Values from experiment

When Cu2O (298 K) is measured, the density is 6.14 g/cm³. When RuAl (Pm-3m, B2) is measured, the density is 7.95 g/cm³.